Laboratory data

According to lab measurements, NaBePO4 (beryllonite, specific gravity) has a density of 2.85 g/cm³.
In the laboratory, AgGaS2 (I-42d, chalcopyrite, 298 K) shows a density of 4.7 g/cm³.
In the laboratory, BaCO3 (witherite, given as specific gravity) shows a density of 4.3 g/cm³.
In the laboratory, NaCaB5O6(OH)6(H2O)5 (ulexite) shows a density of 1.91 g/cm³.
According to lab measurements, MgSiF6(H2O)6 (P21/c) has a density of 1.788 g/cm³.
According to lab measurements, BaCO3 (Pnma, witherite, calculated from unit cell) has a density of 4.308 g/cm³.
In the laboratory, Pu (α) shows a density of 19.6 g/cm³.
In the laboratory, MnFe2O4 (polycrystal, X-ray density) shows a density of 4.99 g/cm³.
In the laboratory, Ag2Se (naumannite, cubic) shows a density of 7.96 g/cm³.
In the laboratory, DyMn2O5 (Pbam) shows a density of 6.6 g/cm³.
In the laboratory, Pu2O3 (β, hexagonal, theoretical (X-ray) density) shows a density of 11.47 g/cm³.
In the laboratory, NaCa2Al4(CO3)4(OH)8Cl (P4/nmm, tunisite, calculated from X-ray cell) shows a density of 2.48 g/cm³.
In the laboratory, KH (cubic, 298 K) shows a density of 1.43 g/cm³.
In the laboratory, PbCl2 (orthorhombic, X-ray density, 298 K) shows a density of 5.85 g/cm³.
According to lab measurements, SiO2 (amorphous, silica glass (lechatelierite)) has a density of 2.2 g/cm³.
In the laboratory, Al2O3 (R-3c, corundum, approximate average for gem material, from specific gravity) shows a density of 4 g/cm³.